Measured properties

## BN (F-43m, cubic, isotropic aggregate average from single-crystal elastic constants, 298 K)
Experimental results
Young's modulus: 909.05 GPa

## Pu
Experimental results
Young's modulus: 97 GPa

## Al2O3 (bulk material, not sprayed coating)
Experimental results
Young's modulus: 365 GPa

## Al2O3 (amorphous, film, 150 nm layer amorphised by Al and O implantation at 77 K, value at zero indentation depth)
Experimental results
Young's modulus: 175 GPa

## Al (polycrystal, random orientation)
Experimental results
Young's modulus: 70.61 GPa

## W (same in all crystallographic directions)
Experimental results
Young's modulus: 390 GPa

## Pb (298 K)
Experimental results
Young's modulus: 15.69 GPa

## Fe75P15C10 (amorphous, approximate, glassy wire)
Experimental results
Young's modulus: 144 GPa

## P (black phosphorus, few-layer, along zigzag)
Experimental results
Young's modulus: 58.6 GPa

## As38.7Se61.3 (amorphous)
Experimental results
Young's modulus: 17.2 GPa

## Al (Fm-3m, α-Al, fcc)
Experimental results
Young's modulus: 70.2 GPa

## Ni (electrodeposited)
Experimental results
Young's modulus: 215 GPa